Reported measurements

As measured, CaF2 (Fm-3m, fluorite, for Ca-F) is found to have a bond length of 2.37 Å.